Values from experiment

composition & method & density [g/cm³] \\
\hline
SiO2 (quartz, mean value for mineral) & experiment & 2.6 \\
KPb(BP2O8) (I-42d, calculated from X-ray cell) & experiment & 4.2 \\
S (sulfur, printed as specific gravity) & experiment & 2.1 \\
Li (293 K) & experiment & 0.53 \\
CrBr3 & experiment & 4.6 \\
K2(UO2)2(Si2O5)3(H2O)4 (weeksite) & experiment & 4.1 \\
KV(SO4)2(H2O)12 & experiment & 1.8 \\
Cs4(SeO4)(HSeO4)2(H3AsO4) (P21, calculated from unit cell) & experiment & 3.8 \\
LiAlSiO4 (ceramic, β-eucryptite, 99% dense, sintered with 3% Li2O-GeO2 glass) & experiment & 2.4 \\
NH4H2PO4 (I-42d) & experiment & 1.8 \\
FeTiO3 (298 K) & experiment & 4.8 \\
PbSeO3 (P21/m, molybdomenite, calculated from X-ray cell) & experiment & 7.1 \\
LiBr (Fm-3m, NaCl type) & experiment & 3.5 \\
Se (first of two listed values) & experiment & 4.8 \\
NH4Eu(SO4)2(H2O)4 (298 K) & experiment & 2.7 \\
Zn2(AsO4)(OH)(H2O) (P21/c, legrandite, measured specific gravity) & experiment & 4 \\
Zn3Sb2 & experiment & 6.3 \\
Cu3TbS3 (P-3, trigonal) & experiment & 5.9 \\
Al2O3 (R-3c, corundum, specific gravity of mineral) & experiment & 4 \\
Be2SiO4 (phenakite, relative density, rounded) & experiment & 3 \\
CaFeSi2O6 (C2/c, hedenbergite) & experiment & 3.5 \\
Mg2SiO4 (Fd-3m, spinel) & experiment & 3.6 \\
RbCr(SO4)2(H2O)12 & experiment & 1.9 \\
MnPtI6(H2O)9 (trigonal, 293 K) & experiment & 3.6 \\
Ga2O3 (α) & experiment & 6.5 \\
Cu4GeS4 (calculated from X-ray cell) & experiment & 4.8 \\
Mg(ReO4)2(H2O)4 & experiment & 3.5 \\
Sn (grey tin) & experiment & 5.8 \\
FeSO4(H2O) (C2/c, szomolnokite, synthetic) & experiment & 3.1 \\
NaNO3 (soda niter) & experiment & 2.2 \\
Al2O3 (polycrystal, spun fibre) & experiment & 4 \\
MnS2 (Pa-3, pyrite type (C2)) & experiment & 3.5 \\